Laboratory data

Experiments find that Ca0.85Sm0.1TiO3 (ceramic, perovskite, with A-site vacancies) has a breakdown field of 547 kV/cm.

Experiments find that CaTiO3 (ceramic) has a breakdown field of 429 kV/cm.

Experiment gives Al2O3 (R-3c, ceramic, α, 60 Hz AC rms, 0.02 cm thick, 99.9% pure, grain size 1-6 um) a breakdown field of 314.9 kV/cm.

Experiment gives SrTiO3 (50 Hz AC, maximum value, 293 K) a breakdown field of 150 kV/cm.

Experiment gives Na0.4Bi0.4Sr0.2Ti0.84Zr0.04Sn0.04Hf0.04Nb0.04O3 a breakdown field of 283 kV/cm.

Experiments find that (Ba0.7Sr0.3)0.995Nd0.005Ti0.99Mn0.01O3 (ceramic, 91-98% dense, from P-E loops at 10 Hz, 298 K) has a breakdown field of 110.6 kV/cm.

Experiments find that Bi0.67Ba0.33Fe0.67Ti0.33O3 (ceramic, average breakdown strength) has a breakdown field of 230 kV/cm.

Experiment gives BN (film, 0.5 um film deposited on Cu at 900-1000 C, 298 K) a breakdown field of 1540 kV/cm.

Experiment gives SrTiO3 (Pm-3m, ceramic, cubic perovskite, approximate) a breakdown field of 100 kV/cm.

Experiments find that BN (polycrystal, hexagonal, pyrolytic, in vacuum below 1e-6 Torr, 298 K) has a breakdown field of 4100 kV/cm.

Experiments find that Ba0.3Sr0.7TiO3 (ceramic, spark plasma sintered, grain size 880 nm, mixed tetragonal and cubic) has a breakdown field of 230 kV/cm.

Experiments find that Ca0.5Sr0.5Ti0.97Sn0.03O3 (ceramic) has a breakdown field of 330 kV/cm.

Experiments find that Al2O3 (ceramic, dense, 99.5% Al2O3, 298 K) has a breakdown field of 152 kV/cm.

Experiment gives BaTiO3 (50 Hz AC, maximum value, ferroelectric sample with Curie point 110 C, 293 K) a breakdown field of 56 kV/cm.

Experiment gives Ba0.3Sr0.7TiO3 (ceramic, spark plasma sintered) a breakdown field of 230 kV/cm.